As measured, Be (standard enthalpy of sublimation) is found to have a cohesive energy of 326 kJ/mol. Si (atomization enthalpy at 0 K, 0 K) was studied experimentally, and its cohesive energy equals 451 kJ/mol. As measured, Nb (standard atomisation enthalpy) is found to have a cohesive energy of 724 kJ/mol. As measured, Ir (atomisation enthalpy) is found to have a cohesive energy of 665.3 kJ/mol. Bi (standard enthalpy of atomization at 298 K, 298 K) was studied experimentally, and its cohesive energy equals 210 kJ/mol. As measured, Pa (enthalpy of atomisation at 298 K, not 0 K, 298 K) is found to have a cohesive energy of 563 kJ/mol. As measured, Be (enthalpy of atomisation at 298 K, 298 K) is found to have a cohesive energy of 326.4 kJ/mol. As measured, Co (atomization enthalpy at 298 K, 298 K) is found to have a cohesive energy of 428.4 kJ/mol. Be (atomization enthalpy at 298 K, 298 K) was studied experimentally, and its cohesive energy equals 324.3 kJ/mol. Cs (atomization enthalpy) was studied experimentally, and its cohesive energy equals 76 kJ/mol. Al (enthalpy of atomisation at 298 K, 298 K) was studied experimentally, and its cohesive energy equals 330.9 kJ/mol. As measured, Mn (sublimation enthalpy at 298 K, 298 K) is found to have a cohesive energy of 283.3 kJ/mol. K (standard enthalpy of atomisation from the element's standard state, not 0 K energy) was studied experimentally, and its cohesive energy equals 89 kJ/mol. Ba (Im-3m, bcc, standard enthalpy of atomization, 298 K) was studied experimentally, and its cohesive energy equals 178 kJ/mol. Mn3O4 (298 K) was studied experimentally, and its cohesive energy equals 3226.6 kJ/mol. As measured, Cd (enthalpy of atomisation, 298 K) is found to have a cohesive energy of 111 kJ/mol. As measured, C (Fd-3m, diamond) is found to have a cohesive energy of 707.73 kJ/mol. Mg (298 K) was studied experimentally, and its cohesive energy equals 147.7 kJ/mol. Se (atomization enthalpy at 298 K, 298 K) was studied experimentally, and its cohesive energy equals 227 kJ/mol. As measured, Nd (enthalpy of atomization at room temperature, 298 K) is found to have a cohesive energy of 328 kJ/mol. Cu (fcc, heat of sublimation) was studied experimentally, and its cohesive energy equals 331 kJ/mol. As measured, Pb (Fm-3m, fcc, standard enthalpy of atomisation) is found to have a cohesive energy of 195.8 kJ/mol. As measured, S (α-rhombic, standard enthalpy of atomization, 298 K) is found to have a cohesive energy of 277 kJ/mol. V (enthalpy of atomisation at 298 K, not 0 K, 298 K) was studied experimentally, and its cohesive energy equals 514.2 kJ/mol. Rb (sublimation enthalpy at 25 C, 298 K) was studied experimentally, and its cohesive energy equals 82 kJ/mol. As measured, Cs (atomization enthalpy of standard state, 298 K) is found to have a cohesive energy of 78.2 kJ/mol. Ir (ccp, atomization enthalpy at 298.15 K, not 0 K, 298.15 K) was studied experimentally, and its cohesive energy equals 665 kJ/mol. As measured, In (standard enthalpy of atomization at 25 C, most stable form, 298 K) is found to have a cohesive energy of 244 kJ/mol. As measured, Zn (enthalpy at 298 K, per formula unit, 298.15 K) is found to have a cohesive energy of 130.73 kJ/mol. Au (enthalpy of atomisation at 298 K, 298 K) was studied experimentally, and its cohesive energy equals 368 kJ/mol. Ga (heat of atomization at 298 K, 298 K) was studied experimentally, and its cohesive energy equals 272 kJ/mol. As measured, Fe (enthalpy of atomisation at 298 K, 298 K) is found to have a cohesive energy of 417.1 kJ/mol.